Reported measurements

- S (298 K): heat capacity (measured) 22.64 J/(mol K)
- RbCl (fcc, 298 K): heat capacity (measured) 52.4 J/(mol K)
- VB2 (298 K): heat capacity (measured) 46.98 J/(mol K)
- SrCl2 (298 K): heat capacity (measured) 75.59 J/(mol K)
- In (298 K): heat capacity (measured) 27.6 J/(mol K)
- S: heat capacity (measured) 24 J/(mol K)
- CaCO3 (R-3c, calcite, 273 to 373 K): heat capacity (measured) 83.95 J/(mol K)
- CuFeS2 (copper pyrites, 303 K): heat capacity (measured) 100 J/(mol K)
- As (gray, rhombohedral, 298 K): heat capacity (measured) 24.6 J/(mol K)
- Sc: heat capacity (measured) 27 J/(mol K)
- ThC (Fm-3m, NaCl type): heat capacity (measured) 45.1 J/(mol K)
- CuSiO3(H2O) (dioptase, 292 to 323 K): heat capacity (measured) 120 J/(mol K)
- Bi (mean over 0 to 100 C, 273 to 373 K): heat capacity (measured) 26.3 J/(mol K)
- Mg2Si (powder, 298.15 K): heat capacity (measured) 67.76 J/(mol K)
- Nb4AlC3 (P63/mmc, ceramic, Ti4AlN3 type, 298 K): heat capacity (measured) 158 J/(mol K)
- NaVO3 (296.36 K): heat capacity (measured) 97.35 J/(mol K)
- S (native sulphur): heat capacity (measured) 23.83 J/(mol K)
- BeO (hexagonal): heat capacity (measured) 25.72 J/(mol K)
- Ho (hexagonal): heat capacity (measured) 27.15 J/(mol K)
- Sc (mean over 0-100 C, 273 to 373 K): heat capacity (measured) 25.1 J/(mol K)
- Li2SO4 (298 K): heat capacity (measured) 117.6 J/(mol K)
- ZnS (sphalerite, 298 K): heat capacity (measured) 46.8 J/(mol K)
- Mg (listed as c_v, 293 K): heat capacity (measured) 24.8 J/(mol K)
- Fe (288 K): heat capacity (measured) 27.1 J/(mol K)
- SrSO4 (Pnma, celestine, 298 K): heat capacity (measured) 101.7 J/(mol K)
- Ca2Al4Si8O24(H2O)7 (leonhardite, 298.15 K): heat capacity (measured) 953.95 J/(mol K)
- Na2CO3(H2O)10 (solid): heat capacity (measured) 549.4 J/(mol K)
- Zn (from polynomial fit against temperature, 298 K): heat capacity (measured) 25.285 J/(mol K)
- Al (pure, 293 K): heat capacity (measured) 24.3 J/(mol K)
- Al2SiO5 (andalusite, 298 K): heat capacity (measured) 122.6 J/(mol K)
- La (α, 300 K): heat capacity (measured) 27.4 J/(mol K)
- Mn (cubic): heat capacity (measured) 26.7 J/(mol K)